composition	Curie temperature (measured) [K]
YFe11Mo (tetragonal)	472
FeCr2S4 (spinel)	180
NiFeInO4 (spinel)	313
CrTe2 (P-3m1, monolayer, 1T, MBE-grown)	200
Ce0.4Pr0.6Al2 (in 19 kOe field)	23
Co1.5MnSb (L2_1/C1_b)	600
CuCr2O4 (spinel)	133
SmFe0.8Ni0.2O2.8F0.2	655
Zr0.9Hf0.1Zn2	10
Co71Ti29	44
NdNi1.6Al0.4	16
Fe2P	220
La0.67Ca0.33MnO3 (sintered at 1000 °C, polymeric precursor route)	268.8
Fe1.8Cr1.2O4	273
ErAu4 (approximate)	5
FeGe (P213, film, B20, epitaxial film, helical ground state at zero field)	271
Cu2MnAl	610
Fe0.5Co0.5Ti	46
FeGe (P213, film, B20, helimagnetic ordering, strained film on MgO(001), low-Tc growth series)	280
NiCrFeO4 (ceramic, nanocrystalline)	642
Mn3SbN (polycrystal, ferrimagnetic transition, coincides with cubic-tetragonal transition)	353
Ce0.6Pr0.4Al2 (in 19 kOe field)	17
MnAs (P63/mmc, NiAs type, first-order transition, to MnP-type paramagnetic phase on heating)	318
SmFe11TiN (I4/mmm, ThMn12 type, N content approximate)	743